## Pb2O(CrO4) (C2/m, at 589 nm, phoenicochroite, middle principal value)
Experimental results
refractive index: 2.44

## K (film, at 253.6 nm, evaporated)
Experimental results
refractive index: 0.744